- MnS2 (at 910 nm, hauerite): refractive index (lab-measured) 2.58
- Se (trigonal, middle principal value): refractive index (lab-measured) 3
- (NH4)3Sc(SO4)3 (at 589 nm, monoclinic, greatest principal value): refractive index (lab-measured) 1.538
- Ca3Al2O6(H2O)18 (at 589 nm, orthorhombic, greatest principal value): refractive index (lab-measured) 1.495
- Ge (at 3000 nm, low resistivity n-type): refractive index (lab-measured) 4.049
- SiC (P63mc, at 467 nm, 6H, along c): refractive index (lab-measured) 2.7553
- K2Ni(SCN)4: refractive index (lab-measured) 1.54
- Na2Ca(CO3)2 (at 589 nm, greatest principal value): refractive index (lab-measured) 1.547
- YbF3 (film, at 550 nm): refractive index (lab-measured) 1.52
- ZnO (at 656.3 nm, zincite, along c): refractive index (lab-measured) 2
- Na2SO4 (thenardite, red light, middle principal value): refractive index (lab-measured) 1.47
- SnO2 (P42/mnm, at 589 nm, cassiterite, greatest principal value): refractive index (lab-measured) 2.093
- BaSO4 (at 589 nm, barite, single value): refractive index (lab-measured) 1.64
- CsClO4 (orthorhombic, greatest principal value): refractive index (lab-measured) 1.4804
- ZnTe (F-43m, sphalerite, far infrared, below TO phonon (static), 298 K): refractive index (lab-measured) 3.11
- Sr(OH)2(H2O)8 (at 589 nm, tetragonal, along c): refractive index (lab-measured) 1.476